Reported measurements

compound	saturation moment per atom (lab-measured) [μB]
PbFe12O19 (P63/mmc, magnetoplumbite, net moment per formula unit at room temperature, 298 K)	0.44
PrB4 (P4/mbm, ThB4 type, per Pr, low-field saturation, for Pr, along [001], 4.2 K)	1.9
Ni0.9672Cr0.0328 (extrapolated to 0 K from magnetization above 110 K)	0.46
Mn3In (I-43m, gamma-brass (D8_2) type, 77 K)	0.038
(Rh0.2Pd0.8)0.99Fe0.01 (Fm-3m, fcc, printed per Fe atom)	0.071
Fe (extrapolated to 0 K and infinite field, 0 K)	2.2